Measured properties

| composition | cohesive energy [kJ/mol], lab-measured |
|---|---|
| Ga (enthalpy of atomisation at 298 K, 298 K) | 271.96 |
| S (rhombic, standard enthalpy of atomization, not 0 K) | 276.98 |
| Lu (enthalpy of atomisation at 298 K, 298 K) | 427.6 |
| Ru (heat of atomization at 298 K, 298 K) | 669 |
| Os (standard atomisation enthalpy at 298 K, 298 K) | 787 |
| In (atomization enthalpy at 298 K, 298 K) | 244 |
| U (atomisation enthalpy) | 536 |
| C (enthalpy of atomization from standard state, 298 K) | 717 |
| Cr (atomisation enthalpy at 298 K, from standard state, 298 K) | 398 |
| Ag (enthalpy of atomization at 298 K, 298 K) | 286 |
| C (enthalpy of atomization) | 716 |
| La (hexagonal) | 433.75 |
| Ce (atomization enthalpy of standard state, 298 K) | 423 |
| W (enthalpy of formation of monatomic gas at 298 K, 298 K) | 856.9 |
| Pu (enthalpy of atomization at room temperature, 298 K) | 352 |
| Cd (atomization enthalpy at 298 K, not 0 K, 298 K) | 111.8 |